Values from experiment

By experiment, one obtains for WSe2 (monolayer) an optical gap of 1.75 eV. Measurements on BN (amorphous, film, approximate, glassy CVD film, UV absorption edge) yield an optical gap of 3.8 eV.